{"formula": "Li2O (298 K)", "source": "measured", "standard entropy [J/(mol K)]": 37.9}
{"formula": "MnF3 (C2/c, 298 K)", "source": "measured", "standard entropy [J/(mol K)]": 97.1}